Reported measurements

- (UO3)6(SO3)(H2O)16 (at 589 nm, uranopilite, greatest principal value): refractive index (experimental) 1.6
- K4CaV10O28(H2O)12 (at 589 nm, least principal value): refractive index (experimental) 1.8
- Sr5(PO4)3Cl (at 589 nm, hexagonal, along c): refractive index (experimental) 1.7
- Ca(BiO)2(CO3)2 (I4/mmm, at 589 nm, beyerite, along c): refractive index (experimental) 2
- GaAs (at 300000 nm, printed as square root of permittivity): refractive index (experimental) 3.6
- CuSiF6(H2O)6 (R-3, at 589 nm, trigonal, along c): refractive index (experimental) 1.4
- NH4UO2PO4(H2O)3 (at 589 nm, uramphite, along c): refractive index (experimental) 1.6
- Fe2(SO4)3(H2O)6 (at 589 nm, middle principal value): refractive index (experimental) 1.6
- Be(AlO2)2 (at 589 nm, middle principal value): refractive index (experimental) 1.7
- CaAl2Si2O8 (anorthite, average): refractive index (experimental) 1.6
- KCl (at 435.8 nm, 296 K): refractive index (experimental) 1.5
- Al2SiO4F2 (at 589 nm, topaz, white and blue gem topaz, least principal value): refractive index (experimental) 1.6
- Ca(BF4)2 (at 589 nm, middle principal value): refractive index (experimental) 1.4
- ZnFe2(SO4)4(H2O)14 (at 589 nm, lishizhenite, greatest principal value): refractive index (experimental) 1.6
- CaF2 (at 650 nm, 298 K): refractive index (experimental) 1.4
- BaSO4 (Pnma, at 589 nm, baryte, least principal value, 293 K): refractive index (experimental) 1.6